Experimental results

In the laboratory, Be(OH)2 (α, 298 K) shows a standard entropy of 45.5 J/(mol K). In the laboratory, HgO (298 K) shows a standard entropy of 70.28 J/(mol K). According to lab measurements, Mg4Si6O15(OH)2(H2O)6 (sepiolite, 298.15 K) has a standard entropy of 613.4 J/(mol K). In the laboratory, Mg3(PO4)2 (farringtonite, 298.15 K) shows a standard entropy of 188.3 J/(mol K). In the laboratory, MgWO4 (monoclinic, 298 K) shows a standard entropy of 101 J/(mol K). According to lab measurements, SnSe (Pnma, 298 K) has a standard entropy of 88.7 J/(mol K). According to lab measurements, PbSe has a standard entropy of 102.51 J/(mol K). According to lab measurements, Pt has a standard entropy of 42 J/(mol K).